Reported measurements

According to lab measurements, Si (approximate value, irradiation-induced vacancy) has a vacancy migration energy of 0.3 eV.

In the laboratory, TlBr (Pm-3m, CsCl structure, for Tl) shows a vacancy migration energy of 0.56 eV.